{"formula": "SrF2", "source": "experimental", "shear modulus [GPa]": 34.6}
{"formula": "Mg3Al2(SiO4)3 (pyrope garnet)", "source": "experimental", "shear modulus [GPa]": 92}
{"formula": "Pr (298 K)", "source": "experimental", "shear modulus [GPa]": 14}
{"formula": "Al0.1CoCrFeNi (polycrystal, fcc, cold-rolled 50%, textured, along rolling direction)", "source": "experimental", "shear modulus [GPa]": 60.3}
{"formula": "KCl (sylvite, isotropic average from single-crystal constants, 298 K)", "source": "experimental", "shear modulus [GPa]": 9.4}
{"formula": "BaSnO3 (ceramic, cubic, about 95% dense, 298 K)", "source": "experimental", "shear modulus [GPa]": 99.9}
{"formula": "Al67Ti25Mn8 (Pm-3m, L1_2)", "source": "experimental", "shear modulus [GPa]": 79}
{"formula": "Dy (α, 298 K)", "source": "experimental", "shear modulus [GPa]": 24.7}
{"formula": "Fe (polycrystal, soft iron)", "source": "experimental", "shear modulus [GPa]": 77}
{"formula": "Mo (polycrystal)", "source": "experimental", "shear modulus [GPa]": 116}
{"formula": "Sn", "source": "experimental", "shear modulus [GPa]": 16.08}
{"formula": "MgO (derived from single-crystal compliances, along [111], 298 K)", "source": "experimental", "shear modulus [GPa]": 113.8}
{"formula": "SiC (ceramic, reaction bonded, density 3210 kg/m3)", "source": "experimental", "shear modulus [GPa]": 174}
{"formula": "V", "source": "experimental", "shear modulus [GPa]": 46.4}
{"formula": "Ca (polycrystal, 298 K)", "source": "experimental", "shear modulus [GPa]": 10}
{"formula": "Ti3GeC2 (polycrystal, 298 K)", "source": "experimental", "shear modulus [GPa]": 145}
{"formula": "Ba8Al15Si31 (sample A, density 3.196 g/cm3, 298 K)", "source": "experimental", "shear modulus [GPa]": 39.21}
{"formula": "La (0 K)", "source": "experimental", "shear modulus [GPa]": 16.7}
{"formula": "TiB2", "source": "experimental", "shear modulus [GPa]": 263}
{"formula": "U (orthorhombic)", "source": "experimental", "shear modulus [GPa]": 73.5}
{"formula": "LiCl (Fm-3m, rock salt, Hill average of measured single-crystal constants, 300 K)", "source": "experimental", "shear modulus [GPa]": 20.04}
{"formula": "ZrB2 (P6/mmm, ceramic, >95% dense)", "source": "experimental", "shear modulus [GPa]": 220}
{"formula": "Sb (polycrystal, 298 K)", "source": "experimental", "shear modulus [GPa]": 19.61}
{"formula": "Cu (Fm-3m, fcc)", "source": "experimental", "shear modulus [GPa]": 48}
{"formula": "B4C (298 K)", "source": "experimental", "shear modulus [GPa]": 185}
{"formula": "TaC (average shear modulus)", "source": "experimental", "shear modulus [GPa]": 195}
{"formula": "Ti (P63/mmc, polycrystal, α (hcp), 298 K)", "source": "experimental", "shear modulus [GPa]": 42}
{"formula": "BeB2 (ceramic, contains small amount of Be2B, density 2.25 g/cm3)", "source": "experimental", "shear modulus [GPa]": 154}
{"formula": "K (treated as isotropic solid)", "source": "experimental", "shear modulus [GPa]": 1.7}
{"formula": "Al2O3 (ceramic, 99.9 wt% alumina)", "source": "experimental", "shear modulus [GPa]": 159}
{"formula": "MgO (computed from measured single-crystal elastic constants, along [100], 298 K)", "source": "experimental", "shear modulus [GPa]": 154.6}
{"formula": "Si (derived from measured stiffness coefficients, along [111])", "source": "experimental", "shear modulus [GPa]": 57.5}